Values from experiment

## AmNbTiO6 (CaTa2O6 type, orthorhombic)
Experimental results
unit cell: a = 5.34 Å, b = 11 Å, c = 7.53 Å

## Pt (fcc, 298 K)
Experimental results
unit cell: a = 3.923 Å

## As2S3 (orpiment, with 0.2% Tl)
Experimental results
unit cell: a = 11.47 Å, b = 9.57 Å, c = 4.22 Å

## Ca10(PO4)6(OH)1.98F0.02 (P63/m, apatite)
Experimental results
unit cell: a = 9.427 Å

## Sr5Cr3F19
Experimental results
unit cell: a = 14.24 Å, c = 7.29 Å

## K2NaGaF6 (Fm-3m, elpasolite)
Experimental results
unit cell: a = 8.246 Å

## NbC0.92 (δ (fcc carbide))
Experimental results
unit cell: a = 4.469 Å

## FeS (P4/nmm, tetragonal, natural mineral, metal-rich M1.05S with some Ni and Co)
Experimental results
unit cell: a = 3.676 Å, c = 5.032 Å

## SmInO3 (orthorhombic perovskite)
Experimental results
unit cell: a = 5.589 Å, c = 5.886 Å

## CuH (P63mc, wurtzite)
Experimental results
unit cell: a = 2.899 Å, c = 4.623 Å

## NpSi2 (I41/amd, α, ThSi2 type)
Experimental results
unit cell: a = 3.96 Å, c = 13.67 Å

## Ag2BaSnS4 (orthorhombic)
Experimental results
unit cell: c = 8.122 Å

## HoMnO3 (P63cm, hexagonal)
Experimental results
unit cell: a = 6.142 Å, c = 11.42 Å

## Ti2C1.25 (P3121)
Experimental results
unit cell: a = 3.06 Å, c = 14.91 Å

## SrSnO3 (orthorhombic perovskite (GdFeO3 type))
Experimental results
unit cell: a = 5.707 Å, b = 5.707 Å, c = 8.064 Å

## Ca(Er0.5Ta0.5)O3 (perovskite, monoclinic)
Experimental results
unit cell: a = 4.02 Å, b = 4.01 Å, c = 4.02 Å

## HgS (β, cubic)
Experimental results
unit cell: a = 5.85 Å

## HNa5(Cu4O(B20O32(OH)8))(H2O)32 (I-4)
Experimental results
unit cell: a = 18.66 Å, c = 10.42 Å

## MgLu (Pm-3m, CsCl type)
Experimental results
unit cell: a = 3.7 Å

## GeO2 (P41212, α-cristobalite type)
Experimental results
unit cell: a = 4.99 Å, c = 7.06 Å

## Mn4Be3Si3O12S (helvite, approximate, natural mineral)
Experimental results
unit cell: a = 8.29 Å

## CdAl2S4 (thiogallate)
Experimental results
unit cell: a = 5.564 Å, c = 10.32 Å

## Mg0.78Al0.75B14 (ceramic)
Experimental results
unit cell: a = 5.849 Å, b = 10.317 Å, c = 8.117 Å

## V (bcc)
Experimental results
unit cell: a = 3.02 Å

## PrMg3
Experimental results
unit cell: a = 7.388 Å

## Rb3P7 (Fm-3m, plastic, cF40, 293 K)
Experimental results
unit cell: a = 10.818 Å

## (NH4)2Ca2V10O28(H2O)16 (wernerbaurite)
Experimental results
unit cell: a = 9.709 Å, b = 10.272 Å, c = 10.599 Å

## Hg3In2Te6 (P-43m, 3x3x3 zincblende superstructure, 300 K)
Experimental results
unit cell: a = 18.87 Å

## NbC0.7 (Fm-3m, NaCl type)
Experimental results
unit cell: a = 4.432 Å

## Cs2KAl3F12 (R-3m)
Experimental results
unit cell: a = 7.071 Å, c = 18.778 Å

## Fe4N (antiperovskite, bulk)
Experimental results
unit cell: a = 3.795 Å

## Cs2ZnSn3S8 (β, cubic)
Experimental results
unit cell: a = 13.532 Å